Values from experiment

Measurements on BaTiO3 (at 600 nm) yield a birefringence of 0.064. Measurements on Hg2Cl2 (I4/mmm, calomel, body-centred tetragonal, positive sign) yield a birefringence of 0.65. Measurements on Al2SiO5 (Pnma, sillimanite, natural gem material) yield a birefringence of 0.019. Measurements on BaTiO3 (tetragonal, average of four crystals, optically negative, 293 K) yield a birefringence of 0.073. Measurements on SiO2 (at 589 nm, low quartz) yield a birefringence of 0.009. Measurements on KAlSi2O6 (leucite, approximate, tetragonal form) yield a birefringence of 0.001. By experiment, one obtains for Mg2SiO4 (Pnma, at 589 nm, forsterite, gamma minus alpha) a birefringence of 0.035.